Values from experiment

- FeI2: melting point (lab-measured) 570 °C
- K2PbCl4 (pseudocotunnite): melting point (lab-measured) 490 °C
- Al2O3 (whisker): melting point (lab-measured) 2037 °C
- Cu2Se (Fm-3m, α, antifluorite): melting point (lab-measured) 1113 °C
- PSFBr2: melting point (lab-measured) -75.2 °C
- Co2Hf: melting point (lab-measured) 1571 °C
- EuCl3 (decomposes under 1 atm Ar): melting point (lab-measured) 628 °C
- Ti5Si4: melting point (lab-measured) 1920 °C
- Li3N: melting point (lab-measured) 849 °C
- FeO (wuestite): melting point (lab-measured) 1420 °C
- BCl3 (triple point): melting point (lab-measured) -107.5 °C
- O2 (solid): melting point (lab-measured) -218 °C